| compound | monoclinic angle β [°], experimental |
|---|---|
| TlSb4.36As0.64S8 (parapierrotite) | 92 |
| NH4AlSi3O8(H2O)0.5 (high sanidine, 298 K) | 116 |
| WO3 | 91 |
| Ag2(VO2)(PO4) | 90 |
| Na5B2P3O13 (monoclinic) | 115 |
| RbPr(SO4)2(H2O)4 (powder) | 97 |
| ZrO2 (powder, monoclinic) | 99 |
| Pb4Sb6S13 (robinsonite, monoclinic) | 94 |
| Pb11Sb12S29 (dadsonite) | 96 |
| U2O5 (γ, monoclinic) | 90 |
| Ce2(WO4)3 | 110 |
| CaNd(CO3)2(OH)(H2O) (calcioancylite-(Nd)) | 90 |
| Mn3(PO4)2(H2O)4 (metaswitzerite) | 97 |
| (Ni0.75Zn0.25)3(PO4)2 (sarcopside) | 91 |
| Cu5.9Ag1.3Pb1.2Bi11.2S22 (paderaite) | 106 |
| Ca4(Si2O7)F1.5(OH)0.5 (cuspidine) | 71 |
| K10InNbAs6 (monoclinic) | 91 |
| Ca4MgB12As2O28(H2O)18 (teruggite) | 100 |
| Al2(PO4)(OH)3 (augelite) | 112 |
| Gd3Fe28.4V0.6H6.9 (powder) | 97 |
| Ni3Sn4 (Ni3Sn4 type, in Ni-P-Sn sample annealed at 200 °C) | 105 |
| CdRb2(PO3)4 (P21/n setting) | 102 |
| Se (α, mP32, 298 K) | 91 |
| K(V2O)(VO)(P2O7)2 | 94 |
| Na8B18Se18 (298 K) | 118 |
| Tl4SnS4 (monoclinic) | 104 |
| Cu3(OH)2(CO3)2 (azurite) | 92 |
| MgCO3(H2O)5 (lansfordite) | 102 |
| RbMnF4(H2O) (C2/c setting, 298 K) | 106 |